Reported measurements

composition & method & density [g/cm³] \\
\hline
NH4B5O8(H2O)4 (293 K) & experiment & 1.6 \\
(NH4)2PtCl6 (cubic) & experiment & 3.1 \\
Pm2O3 (hexagonal) & experiment & 7.5 \\
Bi (hex) & experiment & 9.8 \\
BeAl2O4 (chrysoberyl, from specific gravity) & experiment & 3.7 \\
Ho2O3 (hexagonal) & experiment & 8.3 \\
Tb & experiment & 8.3 \\
Ba7Ga4Sb9 (orthorhombic, calculated from X-ray cell) & experiment & 5.6 \\
Pu (δ', 738 K) & experiment & 16 \\
KAlSi3O8 (K-feldspar) & experiment & 2.6 \\
Zn0.6Cu0.4Cr0.5Gd0.02Fe1.48O4 (Fd-3m, powder, cubic spinel, X-ray density) & experiment & 5.4 \\
Al(OH)3 (nordstrandite) & experiment & 2.4 \\
ZnI2 (298 K) & experiment & 4.7 \\
Na2Ca2Al6Si9O30(H2O)8 (mesolite, given as specific gravity) & experiment & 2.3 \\
MgSrSnSe4 (orthorhombic, calculated from X-ray cell) & experiment & 4.6 \\
Nb (bcc, 293 K) & experiment & 8.7 \\
Mn3V2Ge3O12 (Ia-3d, garnet) & experiment & 5 \\
Al (polycrystal, pipe material, given as specific gravity, 294 K) & experiment & 2.7 \\
SrTiO3 & experiment & 5.1 \\
As (grey) & experiment & 5.8 \\
BN (hexagonal, pyrolytic) & experiment & 2.2 \\
LiCl (theoretical density) & experiment & 2.1 \\
Sr2NiTeO6 (C2/m, monoclinic distorted perovskite, X-ray density) & experiment & 6.2 \\
FeF3 (hexagonal) & experiment & 3.5 \\
BaZnGeSe4 (orthorhombic, from X-ray cell) & experiment & 4.9 \\
ReP3 & experiment & 7.3 \\
Ca0.93Mg0.04Fe0.01Ti0.94Al0.07Si0.02O3 (perovskite, crystals in titania-bearing blast-furnace slag) & experiment & 4.1 \\
Mg2Sn (cubic) & experiment & 3.5 \\
Fe0.95O (cubic, 298 K) & experiment & 5.7 \\
NiAs (niccolite, specific gravity) & experiment & 7.8 \\
Cu (400 K) & experiment & 8.9 \\
AlPO4 (powder, triclinic, calculated from X-ray cell) & experiment & 2.3 \\